Measured properties

[measured] V2O3 (trigonal, 293 K): elastic constant C44 = 80 GPa
[measured] HgTe (cubic): elastic constant C44 = 22.2 GPa
[measured] K (78 K): elastic constant C44 = 2.65 GPa
[measured] NaBr (cubic, 298 K): elastic constant C44 = 9.96 GPa
[measured] SiO2 (α-quartz, 373 K): elastic constant C44 = 55 GPa
[measured] Be (P63/mmc, hcp, 298 K): elastic constant C44 = 170.6 GPa
[measured] NaCl (Fm-3m, rocksalt, adiabatic, 140 K): elastic constant C44 = 13.18 GPa
[measured] KH2AsO4 (tetragonal, 293 K): elastic constant C44 = 12 GPa
[measured] K: elastic constant C44 = 2.63 GPa
[measured] ZrC (298 K): elastic constant C44 = 159.3 GPa
[measured] Ni (300 K): elastic constant C44 = 125 GPa
[measured] Ta: elastic constant C44 = 83 GPa
[measured] NaCl: elastic constant C44 = 12.72 GPa
[measured] GaN (hexagonal): elastic constant C44 = 101 GPa
[measured] Au (298 K): elastic constant C44 = 42.4 GPa
[measured] Ni3Al (Pm-3m, L1_2, 298 K): elastic constant C44 = 125 GPa